Reported measurements

Task: give the experimental result for La (tunnelling).
Answer: electron–phonon coupling constant 0.8

Q: What electron–phonon coupling constant has been measured for W?
A: 0.26.

Q: What electron–phonon coupling constant has been measured for (Mo0.6Ru0.4)84B16 (amorphous, derived from measured Tc and Debye temperature, McMillan)?
A: 0.69.

Task: give the experimental result for HfNbTaTiZr (Im-3m, bcc, McMillan).
Answer: electron–phonon coupling constant 0.77

Q: What electron–phonon coupling constant has been measured for ZrV2 (Laves phase)?
A: 0.88.

Q: What electron–phonon coupling constant has been measured for K (point-contact (transport-like) lambda, free-electron model)?
A: 0.11.

Q: What electron–phonon coupling constant has been measured for NbN?
A: 0.95.